composition & method & microindentation hardness [kgf/mm²] \\
\hline
Ga2Te3 (20 g load) & experiment & 237 \\
Ag2Se (approximate; Ag-saturated phase, in alloys of 33-33.7 at.% Se, annealed) & experiment & 34 \\
TaSi2 (hexagonal) & experiment & 1200 \\
CuI & experiment & 19.2 \\